Experimental results

formula & method & core-level binding energy [eV] \\
\hline
CdO (oxygen core-level peak, standard value, for O) & experiment & 529.2 \\